{"formula": "CsBr (Pm-3m, CsCl type)", "source": "lab-measured", "density [g/cm³]": 4.4}